Reported measurements

Ti2InC (300 K) by measurement -> resistivity 20 μΩ cm
Np (orthorhombic, 373 K) by measurement -> resistivity 119 μΩ cm
Os (electrical conductivity, 293 K) by measurement -> resistivity 9.52 μΩ cm
Cu (cold-worked) by measurement -> resistivity 1.75 μΩ cm